Laboratory data

Measurements on MgAl2O4 (Fd-3m, ceramic, spinel) yield a Young's modulus of 271 GPa.
Measurements on Si ((100) face, undoped, indentation modulus, 298 K) yield a Young's modulus of 165 GPa.
Measurements on C60 (3D-polymerized fullerite, ultrahard, quenched after synthesis at 13 GPa and 1870 K) yield a Young's modulus of 850 GPa.
By experiment, one obtains for SiO2 (amorphous, glass filament) a Young's modulus of 72.4 GPa.
By experiment, one obtains for W (bcc, along [111], 298 K) a Young's modulus of 384.73 GPa.
Measurements on CuZn (polycrystal, bcc) yield a Young's modulus of 98.067 GPa.
Measurements on Fe (α, along [111]) yield a Young's modulus of 284.49 GPa.
Measurements on W0.75Re0.25 (annealed, 296 K) yield a Young's modulus of 430 GPa.
By experiment, one obtains for Co (modulus in tension) a Young's modulus of 211 GPa.
By experiment, one obtains for Pd77.5Cu6Si16.5 (amorphous) a Young's modulus of 82.4 GPa.
By experiment, one obtains for Cu (along [100]) a Young's modulus of 66.81 GPa.
By experiment, one obtains for Bi a Young's modulus of 34 GPa.
By experiment, one obtains for Mg (polycrystal, extruded) a Young's modulus of 44.8 GPa.
Measurements on BN (ceramic, 0 to 5% porosity, 294 K) yield a Young's modulus of 82.7 GPa.
Measurements on Ba (Im-3m, bcc (A2), 298 K) yield a Young's modulus of 12.85 GPa.
By experiment, one obtains for BeO (1493 K) a Young's modulus of 345 GPa.
By experiment, one obtains for Fe (polycrystal) a Young's modulus of 205.46 GPa.
Measurements on Cu (microscale structure) yield a Young's modulus of 120 GPa.
Measurements on Ti0.27V0.73 (polycrystal, β (bcc), VRH average of measured single-crystal constants) yield a Young's modulus of 112.2 GPa.
By experiment, one obtains for ZrO2 (ceramic) a Young's modulus of 244 GPa.
By experiment, one obtains for Si (Fd-3m, diamond, along [112]) a Young's modulus of 165 GPa.
Measurements on Al2O3 (whisker) yield a Young's modulus of 436 GPa.
By experiment, one obtains for Zr (293 K) a Young's modulus of 88.26 GPa.
Measurements on Si (p-type, 7.8 ohm cm, along [111], 298 K) yield a Young's modulus of 187 GPa.
Measurements on Al2O3 (polycrystal, α, 99.9% pure fiber) yield a Young's modulus of 414 GPa.
By experiment, one obtains for Au (polycrystal, wrought, annealed, 99.99% pure) a Young's modulus of 80 GPa.
Measurements on Ti (polycrystal, 99.0% purity, annealed, 293 K) yield a Young's modulus of 103 GPa.
By experiment, one obtains for NaCl (halite) a Young's modulus of 37 GPa.
By experiment, one obtains for Al (323 K) a Young's modulus of 69.2 GPa.
Measurements on Si5.8Al0.2O0.2N7.8 (ceramic, β-sialon, sintered with Y2O3 additive, about 98% dense, 298 K) yield a Young's modulus of 309 GPa.
By experiment, one obtains for C (amorphous, film, diamond-like carbon, hydrogen-free DLC, deposited at 1e-5 Pa) a Young's modulus of 650 GPa.
By experiment, one obtains for Sc (298 K) a Young's modulus of 75.2 GPa.